Measured properties

| formula | Vickers hardness [kgf/mm²], lab-measured |
|---|---|
| Al2O3 (HV0.2, 0.2 kgf load) | 2300 |
| Ta (annealed, HV 10) | 90 |